Experimental results

Task: give the experimental result for CdSe (direct gap E0).
Answer: pressure slope of the gap 60 meV/GPa

Q: What pressure slope of the gap has been measured for InSb (direct, zone-centre minimum)?
A: 155 meV/GPa.

Task: give the experimental result for In0.53Ga0.47As (direct gap, photoluminescence, 300 K).
Answer: pressure slope of the gap 109.5 meV/GPa

Task: give the experimental result for Si (indirect gap, Gamma-X).
Answer: pressure slope of the gap -15 meV/GPa

Task: give the experimental result for Si.
Answer: pressure slope of the gap -15 meV/GPa

Q: What pressure slope of the gap has been measured for SmS (black (semiconducting))?
A: -100 meV/GPa.

Task: give the experimental result for PbSe (conduction minimum at L).
Answer: pressure slope of the gap -91 meV/GPa

Task: give the experimental result for SmTe (Fm-3m, cubic, optical spectra).
Answer: pressure slope of the gap -119 meV/GPa

Task: give the experimental result for MoS2 (monolayer, mechanically exfoliated, on substrate, direct, photoluminescence, 298 K).
Answer: pressure slope of the gap 22.1 meV/GPa

Task: give the experimental result for Ge (indirect gap, L minimum, approximate).
Answer: pressure slope of the gap 50 meV/GPa

Task: give the experimental result for GaSb.
Answer: pressure slope of the gap 140 meV/GPa

Task: give the experimental result for InSb (300 K).
Answer: pressure slope of the gap 160 meV/GPa

Task: give the experimental result for As2Se3 (amorphous, shift of optical absorption edge, optical absorption, 80 K).
Answer: pressure slope of the gap -110 meV/GPa

Q: What pressure slope of the gap has been measured for GaAs (direct gap at zone centre)?
A: 107 meV/GPa.

Task: give the experimental result for CdS (hexagonal, absorption edge shift, optical absorption edge).
Answer: pressure slope of the gap 45 meV/GPa

Q: What pressure slope of the gap has been measured for CdGeAs2 (I-42d, chalcopyrite, absorption, 300 K)?
A: 93 meV/GPa.

Q: What pressure slope of the gap has been measured for Ge (indirect gap, Gamma-L)?
A: 50 meV/GPa.

Task: give the experimental result for ZnO.
Answer: pressure slope of the gap 23.5 meV/GPa

Q: What pressure slope of the gap has been measured for ZnS (direct gap E0)?
A: 65 meV/GPa.

Q: What pressure slope of the gap has been measured for GaAs (direct gap)?
A: 107.3 meV/GPa.

Task: give the experimental result for InSb (F-43m, zincblende, 300 K).
Answer: pressure slope of the gap 160 meV/GPa

Q: What pressure slope of the gap has been measured for Ge (indirect)?
A: 50 meV/GPa.

Q: What pressure slope of the gap has been measured for HgTe (inverted Gamma6-Gamma8 gap, lightly doped p-type, derived from transport data, Hall and resistivity analysis, 295 K)?
A: 121 meV/GPa.

Task: give the experimental result for Si (indirect).
Answer: pressure slope of the gap -14.3 meV/GPa

Task: give the experimental result for GaP (conduction minimum at X).
Answer: pressure slope of the gap -18 meV/GPa

Task: give the experimental result for RbCl (Fm-3m, NaCl structure, from shift of lowest exciton absorption peak, up to 3 kbar, UV absorption under pressure).
Answer: pressure slope of the gap 160 meV/GPa

Q: What pressure slope of the gap has been measured for Te (film, evaporated layers, to 2 kbar, resistivity under pressure)?
A: -110 meV/GPa.